Experimental results

compound & method & resistivity [μΩ cm] \\
\hline
Mo (293 K) & experiment & 5.3 \\
Ag (Fm-3m, fcc, 273 K) & experiment & 1.5 \\
Pt0.7303Ni0.2697 (polycrystal, annealed) & experiment & 30 \\
Sc (α, 295 K) & experiment & 56 \\
LaNiO3 (film, 20 nm film on LSAT, 299 K) & experiment & 400 \\
Bi (zero magnetic field, along c) & experiment & 137 \\
Al86Mn7Fe7 (icosahedral, rapidly quenched, one sample only, 298 K) & experiment & 59 \\
Cu (electrical conductivity, 293 K) & experiment & 1.7 \\
Cu (given as electrical conductivity) & experiment & 1.7 \\
Cd (solid at melting point, 593 K) & experiment & 17 \\
Cd (295 K) & experiment & 7.2 \\
Al0.9889Mg0.0111 (350 K) & experiment & 3.8 \\